Experimental results

LiTaO3 (trigonal, 293 K) by measurement -> elastic constant C44 94.3 GPa
BaO (Fm-3m, rock salt, 298 K) by measurement -> elastic constant C44 33.68 GPa
FeSO4(H2O)7 (monoclinic, monoclinic, unique axis along z) by measurement -> elastic constant C44 6.4 GPa
Mg2Ca (P63/mmc) by measurement -> elastic constant C44 19.2 GPa
Al2O3 (sapphire, 293 K) by measurement -> elastic constant C44 146 GPa
O (γ, 54.4 K) by measurement -> elastic constant C44 0.275 GPa
RbC24 (stage 2) by measurement -> elastic constant C44 0.44 GPa
K (adiabatic, 298 K) by measurement -> elastic constant C44 1.88 GPa
RbI by measurement -> elastic constant C44 2.81 GPa
Mg0.44Fe0.56O (magnesiowüstite) by measurement -> elastic constant C44 83 GPa
Se (trigonal, 298 K) by measurement -> elastic constant C44 14.8 GPa
Y3Fe2.66Ga2.34O12 (Ia-3d, garnet, 300 K) by measurement -> elastic constant C44 83.6 GPa
LiGaO2 (mm2) by measurement -> elastic constant C44 55.5 GPa
Al2O3 (R-3c, α (corundum)) by measurement -> elastic constant C44 148 GPa
CdTe (cubic, constant electric field, 77 K) by measurement -> elastic constant C44 19.57 GPa
SiO2 (α quartz, constant electric field, 298 K) by measurement -> elastic constant C44 58.65 GPa
Al2O3 by measurement -> elastic constant C44 146.8 GPa
Ca3Al2Si3O12 (grossular garnet, 1000 K) by measurement -> elastic constant C44 95.3 GPa
PbSe (cubic, 298 K) by measurement -> elastic constant C44 15.9 GPa
Mg (P63/mmc, hcp, 298 K) by measurement -> elastic constant C44 16.39 GPa
Mg2Sn (Fm-3m) by measurement -> elastic constant C44 36.6 GPa
Al (from elastic measurements) by measurement -> elastic constant C44 28 GPa
KI (Fm-3m, NaCl structure, adiabatic, 4.2 K) by measurement -> elastic constant C44 3.68 GPa
Co79Al10W11 (Pm-3m, L1_2, at liquid helium temperature) by measurement -> elastic constant C44 162 GPa